K2TiCl4 | experimental | melting point 671 °C
Ta (total impurities below 150 ppm, onset of melting) | experimental | melting point 3014 °C
TaB2 (hexagonal) | experimental | melting point 3150 °C
TlGaBr4 (β) | experimental | melting point 196 °C
Cs2LiLaI6 (doped with 5 mol% Ce3+) | experimental | melting point 476 °C
W | experimental | melting point 3383 °C
P4O6S4 (tetragonal) | experimental | melting point 102 °C
UN (Fm-3m, B1, above 2.5 atm pressure) | experimental | melting point 2850 °C
KSbCl6 (β, incongruent) | experimental | melting point 402 °C
Al6Si2O13 (Pbam, mullite) | experimental | melting point 1830 °C
MnO (in purified He) | experimental | melting point 1815 °C
LiNO3 | experimental | melting point 253 °C
Ag (99.95% purity or better, approximate value) | experimental | melting point 961 °C
Fe2SiO4 (olivine) | experimental | melting point 1220 °C
Co(NO3)2(H2O)6 | experimental | melting point 56 °C
Ga3Rb (incongruent, approximate) | experimental | melting point 520 °C
BeO (P63mc, wurtzite) | experimental | melting point 2530 °C
N2 (hexagonal) | experimental | melting point -210 °C
TiC (cubic (A1)) | experimental | melting point 3160 °C
GdBa2Cu3O7 (incongruent (peritectic decomposition), in air, oxygen content nominal) | experimental | melting point 1020 °C
SnI4 (cubic) | experimental | melting point 143 °C
AgF2 | experimental | melting point 690 °C
CaZrO3 (monoclinic) | experimental | melting point 2350 °C
AgCuCl3 | experimental | melting point 405 °C